Reported measurements

| compound | resistivity [μΩ cm], measured |
|---|---|
| Ru (P63/mmc, polycrystal, hcp, 800 K) | 22.1 |
| Cu (electrical conductivity) | 1.7 |
| TaB2 (300 K) | 32.5 |
| Zr (1273 K) | 110 |